Laboratory data

## TlSe (I4/mcm, TlSe type, to CsCl type, onset of two-phase range)
Measured results
transition pressure: 21 GPa

## PbVO3 (tetragonal, to cubic perovskite, approximate, on compression, 298 K)
Measured results
transition pressure: 2 GPa

## Hg0.91Mn0.09Te (Fm-3m, NaCl, to beta-Sn structure)
Measured results
transition pressure: 11.5 GPa

## GaAs (F-43m, sphalerite, to distorted rock salt structure, probably Pmmm)
Measured results
transition pressure: 17.2 GPa

## Zn0.888Be0.112Se (semiconductor to metallic phase, increasing pressure)
Measured results
transition pressure: 19.5 GPa

## ZnAl2Se4 (I-4, defect chalcopyrite, to disordered NaCl type, on compression)
Measured results
transition pressure: 14.4 GPa

## ZnTe (powder, first high-pressure phase, to second high-pressure phase, not rock-salt type; midpoint of resistance drop; quasihydrostatic, 298 K)
Measured results
transition pressure: 12 GPa

## P (R-3m, A7, to metallic six-coordinate beta-Po (simple cubic) structure)
Measured results
transition pressure: 10.2 GPa

## USb (Fm-3m, NaCl type, to CsCl type (coordination 6 to 8))
Measured results
transition pressure: 9 GPa